Laboratory data

FeOOH (β, doublet with 38.6% of area, for Fe, 298 K) by measurement -> quadrupole splitting 0.88 mm/s